Laboratory data

When BaMnF4 is measured, the elastic constant C44 is 19.85 GPa. Researchers measured ZrB2 (P6/mmm, hexagonal) and found that its elastic constant C44 is 248 GPa. Researchers measured Au (Fm-3m, fcc, 300 K) and found that its elastic constant C44 is 42.4 GPa. When KCl (Fm-3m, NaCl type, adiabatic, 298 K) is measured, the elastic constant C44 is 6.31 GPa. Researchers measured K (bcc, 88 K) and found that its elastic constant C44 is 2.63 GPa. Researchers measured CsAl(SeO4)2(H2O)12 (alum) and found that its elastic constant C44 is 7.42 GPa. When Cu (298 K) is measured, the elastic constant C44 is 75.8 GPa. When K (cubic, adiabatic, 298 K) is measured, the elastic constant C44 is 1.9 GPa. Researchers measured C (Fd-3m, diamond structure) and found that its elastic constant C44 is 576.8 GPa. Researchers measured Al (77.2 K) and found that its elastic constant C44 is 30.63 GPa. When NH4LiSO4 (305.15 K) is measured, the elastic constant C44 is 15.38 GPa. When UAl2 (cubic, 298 K) is measured, the elastic constant C44 is 54.8 GPa. When FeCl3C6.87 (stage 1 FeCl3-intercalated graphite, made from HOPG) is measured, the elastic constant C44 is 1.5 GPa. Researchers measured C (graphite, HOPG, lowered by mobile dislocations) and found that its elastic constant C44 is 0.21 GPa. When SiO2 (α-cristobalite, 298 K) is measured, the elastic constant C44 is 67.2 GPa. When Ta is measured, the elastic constant C44 is 87.4 GPa.